Measured properties

composition, source, formation enthalpy [kJ/mol]
CrB2 (298 K), measured, -125.4
TeO2 (orthorhombic), measured, -323